Al (at 400 nm, 25 deg incidence, bright metal surface, 298 K) | experimental | reflectance 93 %
TiO2 (at 589 nm, rutile, minimum of anisotropic reflectance) | experimental | reflectance 20 %
Pb5Sb4S11 (at 1000 nm, boulangerite, mean over grains, unpolarised light, natural mineral) | experimental | reflectance 32.5 %
PbNb2O6 (R3m, at 546 nm, changbaiite) | experimental | reflectance 15.9 %
Pt (at 488 nm) | experimental | reflectance 61 %
AgSbS2 (Cc, at 640 nm, miargyrite, R1, lower of two polarisations) | experimental | reflectance 25 %
K (at 589 nm, computed from measured optical constants) | experimental | reflectance 92 %
GaSb (at 413.3 nm, calculated from measured dielectric function) | experimental | reflectance 44.4 %